Experimental results

Q: What activation energy of diffusion has been measured for CaMgSi2O6 (diopside, nominally dry, for O)?
A: 431 kJ/mol.

Task: give the experimental result for Cu (dilute, for Fe).
Answer: activation energy of diffusion 217 kJ/mol

Task: give the experimental result for Co0.195Mn0.203Ni0.6 (polycrystal, for Co, 1293 to 1393 K).
Answer: activation energy of diffusion 253 kJ/mol

Q: What activation energy of diffusion has been measured for Ti (P63/mmc, α (hcp), implanted solute, for Al, 948 to 1073 K)?
A: 326 kJ/mol.